Reported measurements

- Au (mean over range, 273 to 373 K): heat capacity (measured) 26 J/(mol K)
- Mg(OH)2 (298 K): heat capacity (measured) 77 J/(mol K)
- CuSO4 (298 K): heat capacity (measured) 102 J/(mol K)
- NaAlO2 (Pna21, 298 K): heat capacity (measured) 73 J/(mol K)
- Al2O3 (ceramic, 99.98% alumina, specific gravity 3.95): heat capacity (measured) 80 J/(mol K)
- Cr (293 K): heat capacity (measured) 23 J/(mol K)
- C (Fd-3m, diamond, natural diamond): heat capacity (measured) 6.2 J/(mol K)
- Yb (298 K): heat capacity (measured) 25 J/(mol K)
- Cu (mean over 0-100 C, 273 to 373 K): heat capacity (measured) 24 J/(mol K)
- Mg(OH)2 (P-3m1, brucite, 298 K): heat capacity (measured) 77 J/(mol K)
- H2O (ice, 273 K): heat capacity (measured) 37 J/(mol K)
- Na2CO3(H2O)10 (298 K): heat capacity (measured) 537 J/(mol K)
- C (graphite, 298 K): heat capacity (measured) 8.5 J/(mol K)
- B (283 K): heat capacity (measured) 10 J/(mol K)
- FeCo2O4 (298.16 K): heat capacity (measured) 143 J/(mol K)
- Ni(NO3)2(H2O)6 (298 K): heat capacity (measured) 402 J/(mol K)